Measured properties

Experiments find that Gd2Fe17 (R-3m, powder, Th2Zn17 type, annealed at 1050 C, for Gd-Fe) has a bond length of 3 Å.
Experiment gives NaAlSi3O8 (low albite, mean, tetrahedral T1m site, for Si-O) a bond length of 1.6 Å.
Experiment gives CaSi2 (I41/amd, α-ThSi2 type, high-pressure high-temperature synthesised form, for Ca-Si) a bond length of 3.1 Å.
Experiment gives NbO2 (I41/a, low-temperature tetragonal (distorted rutile), Nb(2)-O(1'), for Nb-O) a bond length of 2.1 Å.
Experiments find that K2Se3 (Cmc21, for K-K) has a bond length of 3.7 Å.
Experiments find that Cs8Mo30Se32 (R-3, within Mo(3) triangle, for Mo-Mo) has a bond length of 2.7 Å.
Experiment gives CaMoO4 (I41/a, powder, scheelite, longer of two Ca-O distances, for Ca-O, 298 K) a bond length of 2.5 Å.
Experiments find that (NH4)2CuCl4 (shortest bond of Jahn-Teller distorted octahedron, for Cu-Cl) has a bond length of 2.3 Å.
Experiments find that Hf (P63/mmc, A3 (hexagonal closest-packed), for Hf-Hf) has a bond length of 3.1 Å.
Experiment gives Cu (Fm-3m, fcc, for Cu-Cu, 298 K) a bond length of 2.6 Å.
Experiment gives Mg2GeS4 (mean metal-anion distance, for Mg-S) a bond length of 2.6 Å.
Experiment gives MnF3 (middle of three Jahn-Teller distorted distances, for Mn-F) a bond length of 1.9 Å.